Reported measurements

[experimental] MgO (Fm-3m, halite, photoconductivity by holes, 298 K): hole mobility = 2 cm²/(V s)